Reported measurements

(HF)2(H2O) (solid, incongruent, peritectic) | measured | melting point -75 °C